Task: give the experimental result for Na2O2 (approximate).
Answer: melting point 675 °C